formula & method & unit cell \\
\hline
Ca7Mg7.25Si14 (P6/mmm) & experiment & a = 12.7 Å, c = 4.4 Å \\
Cr2N (P-31m, N sites partially disordered) & experiment & a = 4.8 Å, c = 4.47 Å \\
Mn3As (pseudo-tetragonal orthorhombic) & experiment & a = 3.79 Å, b = 3.79 Å \\
(NH4)2CdFe(NO2)6 & experiment & a = 10.28 Å \\
AgLa3GeS7 (hexagonal, along a) & experiment & a = 10.42 Å \\
EuGa2Te4 (orthorhombic, subcell) & experiment & a = 11.06 Å, b = 11 Å, c = 6.6 Å \\
TlBa2CaCu2O7 (1212) & experiment & c = 12.7 Å \\
Sr2FeMoO6 (double perovskite) & experiment & a = 5.58 Å, c = 7.9 Å \\
CaB2O4 (III (orthorhombic)) & experiment & a = 11.38 Å, b = 6.38 Å, c = 11.3 Å \\
NdCl3(H2O)6 (298 K) & experiment & b = 6.6 Å \\
GdPt2 (Fd-3m, C15 Cu2Mg type) & experiment & a = 7.58 Å \\
CoBPO4(OH)2 & experiment & a = 7.46 Å, c = 12.74 Å \\